Measured properties

Experiment gives FeCr2O4 (at 589 nm, chromite) a refractive index of 2.1.

Experiments find that HKSi2O5 (at 589 nm, middle principal value) has a refractive index of 1.501.

Experiments find that Be3Al2Si6O18 (at 589 nm, beryl, greatest principal value) has a refractive index of 1.59.

Experiment gives Nd0.1Y0.9Al3(BO3)4 (at 404.7 nm, in the basal plane) a refractive index of 1.8067.

Experiments find that Mg(ClO4)2(H2O)6 (at 589 nm, least principal value) has a refractive index of 1.458.

Experiments find that SiC (at 590 nm, wurtzite) has a refractive index of 2.648.

Experiment gives Al2O3 (R-3c, at 3000 nm, sapphire) a refractive index of 1.71.

Experiments find that Ba0.25Sr0.75Nb2O6 (P4bm, at 632.8 nm, in the basal plane) has a refractive index of 2.3117.